## TiSi2 (mean)
Measured results
linear thermal expansion coefficient: 10.5 10⁻⁶/K

## Zr2Be17 (hexagonal, 293 to 1700 K)
Measured results
linear thermal expansion coefficient: 15.1 10⁻⁶/K

## Be (along c, 1200 K)
Measured results
linear thermal expansion coefficient: 19.5 10⁻⁶/K

## Mg2Al4Si5O18 (cordierite, mean over a temperature range)
Measured results
linear thermal expansion coefficient: 2.1 10⁻⁶/K

## Pa (along c, 400 K)
Measured results
linear thermal expansion coefficient: 4.4 10⁻⁶/K

## SiO2 (amorphous, fused silica, differential measurement combined with reference sample's absolute expansion, 298 to 303 K)
Measured results
linear thermal expansion coefficient: 0.44 10⁻⁶/K

## Al6Si2O13 (orthorhombic, along a, 573 to 1173 K)
Measured results
linear thermal expansion coefficient: 3.9 10⁻⁶/K

## LiAlSi2O6 (high-quartz type, along a, 293 to 1073 K)
Measured results
linear thermal expansion coefficient: 1 10⁻⁶/K

## CeS (cubic)
Measured results
linear thermal expansion coefficient: 12.4 10⁻⁶/K

## Cr (film, electrodeposited coating)
Measured results
linear thermal expansion coefficient: 7.4 10⁻⁶/K

## TiSi2 (mean over a temperature range)
Measured results
linear thermal expansion coefficient: 10.5 10⁻⁶/K

## AgI (hexagonal, along c)
Measured results
linear thermal expansion coefficient: -3.97 10⁻⁶/K